CoGa3 has an energy gap of 0 eV. It is a metal. What is the energy gap of CuAlGaO4? It is 1.87 eV.